| formula | defect level below the conduction band [eV], experimental |
|---|---|
| GaN (donor, approximate, after 1 MeV electron irradiation, likely assignment, for N vacancy) | 0.06 |
| GaAs (donor, Ga site, for Ge) | 0.0061 |
| CdS (Mn 3d level on Cd site in Mn-alloyed host, reported independent of Mn content and temperature, for Mn) | 1.9 |
| Al0.18Ga0.82N (donor, for Si) | 0.054 |
| Si (double-negative charge state, electron irradiated, for divacancy) | 0.23 |
| Si (neutral S centre, for S) | 0.11 |
| GaP (deep donor, 0/+ transition, O on P site, for O) | 0.9 |
| Si (nitrogen-related level, as-grown n-type float-zone, for N) | 0.28 |